Measured properties

formula	density (measured) [g/cm³]
SnO (romarchite)	6.45
Ca2SiO4 (α)	3.07
Mg3B2O6 (Pnnm, kotoite, calculated from X-ray cell)	3.099
Cu2PbSiS4 (α, trigonal, calculated from X-ray cell)	5.0664